Reported measurements

BeAl2O4 (at 589 nm, chrysoberyl, least principal value) by measurement -> refractive index 1.8
KNaCuSi4O10 (P-1, at 589 nm, litidionite, greatest principal value) by measurement -> refractive index 1.6
SiO2 (amorphous, at 589.3 nm, fused silica, 293 K) by measurement -> refractive index 1.5
Fe (at 1000 nm) by measurement -> refractive index 3.2
Mn2P2O7 (at 589 nm, least principal value) by measurement -> refractive index 1.7
KAlSiO4 (at 589 nm, kaliophilite, along c) by measurement -> refractive index 1.5
Mg (film, at 620 nm, cathodically sputtered) by measurement -> refractive index 0.51
SiO2 (P41212, at 589 nm, cristobalite, in the basal plane) by measurement -> refractive index 1.5
CaSO4(H2O)2 (at 486 nm, gypsum, least principal value, 378 K) by measurement -> refractive index 1.5
Sb2S3 (at 633 nm, crystalline state) by measurement -> refractive index 4
LiF (film, at 550 nm, evaporated crystalline film) by measurement -> refractive index 1.4
InAs (near the band gap wavelength) by measurement -> refractive index 3.5